Al was studied experimentally, and its vacancy formation energy equals 0.66 eV.
Pb (fcc, for Pb) was studied experimentally, and its vacancy formation energy equals 0.54 eV.
As measured, Ti48.5Al51.5 (P4/mmm, L1_0, effective value) is found to have a vacancy formation energy of 1.4 eV.
As measured, Cu (Fm-3m, fcc) is found to have a vacancy formation energy of 1.29 eV.
Ni (Fm-3m, fcc) was studied experimentally, and its vacancy formation energy equals 1.6 eV.
Al (Fm-3m, fcc) was studied experimentally, and its vacancy formation energy equals 0.68 eV.
As measured, V is found to have a vacancy formation energy of 2.1 eV.
As measured, AuCu3 (ordered alloy, approximate value) is found to have a vacancy formation energy of 1 eV.